According to lab measurements, ZnSe (F-43m, zincblende, 300 K) has an electron mass of 0.145 m_e.

In the laboratory, Pb0.83Sn0.17Te (Fm-3m, rock-salt, transverse) shows an electron mass of 0.0135 m_e.

In the laboratory, GaAs (from quadratic shift of diode emission line, shallow donor or exciton model, 4.2 K) shows an electron mass of 0.071 m_e.

According to lab measurements, ZnO (average over directions if wurtzite) has an electron mass of 0.26 m_e.

In the laboratory, GaAs (n-type) shows an electron mass of 0.067 m_e.

In the laboratory, InSb (F-43m, zinc blende) shows an electron mass of 0.0133 m_e.

In the laboratory, Ge (density-of-states, six or four valleys included, derived from longitudinal and transverse masses) shows an electron mass of 0.56 m_e.

In the laboratory, P (black phosphorus, cyclotron mass, field perpendicular to bc plane, 10.4 meV) shows an electron mass of 0.12 m_e.

In the laboratory, ZnO shows an electron mass of 0.32 m_e.

According to lab measurements, GaAs (band edge) has an electron mass of 0.066 m_e.

According to lab measurements, Ge (longitudinal, 1 K) has an electron mass of 1.588 m_e.

According to lab measurements, GaP (conduction band, at 337 um wavelength, ellipsoidal model, transverse) has an electron mass of 0.25 m_e.